Laboratory data

compound & method & saturation magnetisation [T] \\
\hline
MnBi (distorted NiAs type, high-temperature phase, quenched high-temperature phase, 300 K) & experiment & 0.553 \\
Fe3C (orthorhombic, 293 K) & experiment & 1.12 \\
FeCl2 (field-induced saturation of a metamagnet, along c, 1.3 K) & experiment & 0.758 \\
Ni0.9Cu0.1Fe1.9Mn0.02O4 (ceramic, quenched from 1150 C, bulk density 5.29 g/cm3, not porosity corrected, 298 K) & experiment & 0.297 \\
Fe (commercially pure, 99.8% Fe; listed as maximum induction) & experiment & 2.14 \\
YCo5 (298 K) & experiment & 1.06 \\
Ni0.8068Fe0.1394Ta0.0538 & experiment & 0.7 \\
MnFe2O4 (298 K) & experiment & 0.515 \\
Fe0.942Si0.058 & experiment & 2 \\
Fe (Im-3m, α (bcc)) & experiment & 2.147 \\
CrTe (P63/mmc, NiAs type, 293 K) & experiment & 0.31 \\
Fe0.880Si0.120 (composition converted from wt% Si) & experiment & 1.82 \\